Laboratory data

According to lab measurements, CdTe (n-type, highest-mobility closely compensated material, 20 K) has an electron mobility of 140000 cm²/(V s).

According to lab measurements, ZnO (film, 1.2e+17 carriers per cm³, n-type, undoped, as-grown MOCVD film, Hall) has an electron mobility of 0.43 cm²/(V s).